| compound | ionisation energy [eV], measured |
|---|---|
| CsPbBr3 (film) | 5.9 |
| Ge (vacuum-cleaved surface) | 4.8 |
| Cs3Sb (intrinsic photoelectric threshold) | 2 |
| GaP ((100) face, cleaned and annealed surface) | 5.7 |
| GaS | 6.5 |
| C60 (film, fcc fullerite, HOMO onset, 13 nm film, 298 K) | 6.4 |
| TiO2 (film, sol-gel, annealed below 150 C, not fully crystalline) | 7.8 |
| Nb2O5 | 7.8 |
| GaAs ((110) face, 300 K) | 5.5 |
| Li3Sb (P63/mmc, α, Na3As type) | 3.9 |
| MgO (film, polycrystalline e-beam evaporated film; printed as work function, valence band top to vacuum) | 7.1 |
| CdSe (P63mc, wurtzite) | 6.5 |
| Ge ((111) face) | 4.8 |
| Xe (solid, 4.2 K) | 9.8 |
| Si ((111) face, cleaved surface, indirect threshold) | 5.2 |
| TlI | 5.6 |
| InSb (sum of gap and electron affinity) | 4.8 |
| KF | 10 |